Values from experiment

Researchers measured KAlSi3O8 (orthoclase, isotropic average, natural mineral) and found that its transverse speed of sound is 3260 m/s.